Laboratory data

Measurements on ZnS (R3m, 21R, hexagonal axes) yield a unit cell of a = 3.82 Å, c = 65.52 Å.
Measurements on BaMnFe6O11 (R-3m, Y-type hexagonal ferrite) yield a unit cell of a = 5.88 Å, c = 43.82 Å.
Measurements on Na3Li3Al2F12 (Ia-3d, powder, cryolithionite, garnet type) yield a unit cell of a = 12.121 Å.
Measurements on Li2FeSiO4 (P2_1/n) yield a unit cell of c = 5.039 Å.
Measurements on Yb2Fe17N3 yield a unit cell of a = 8.57 Å, c = 8.5 Å.
By experiment, one obtains for Te(OH)6(Cs2H2P2O7) a unit cell of a = 20.49 Å, b = 8.362 Å, c = 16.63 Å.
By experiment, one obtains for V2.724S4 (V3S4 type, I2/m setting, V-deficient V3S4) a unit cell of a = 5.831 Å, b = 3.267 Å, c = 11.317 Å.
By experiment, one obtains for LaTe (Fm-3m, NaCl type) a unit cell of a = 6.409 Å.
Measurements on MnFe1.5Cr0.5O4 (spinel) yield a unit cell of a = 8.498 Å.
By experiment, one obtains for Ca2Hf7O16 (R-3, powder) a unit cell of a = 6.329 Å, c = 26.396 Å.
Measurements on CdGeAs2 (tetragonal) yield a unit cell of a = 5.943 Å, c = 11.217 Å.
Measurements on CuNdPbS3 (orthorhombic) yield a unit cell of a = 8.2 Å, b = 8.8 Å, c = 7.92 Å.
By experiment, one obtains for Ge22Ga8Sb16I8 (P-43n, clathrate-I) a unit cell of a = 11.273 Å.
By experiment, one obtains for Cr2Te3 (P-31c, trigonal Cr2S3 type, 300 K) a unit cell of a = 6.814 Å, c = 12.073 Å.
Measurements on Cs2S2O8 (monoclinic) yield a unit cell of a = 8.13 Å, b = 8.33 Å, c = 6.46 Å.
Measurements on MoSi2 (tetragonal) yield a unit cell of c = 7.845 Å.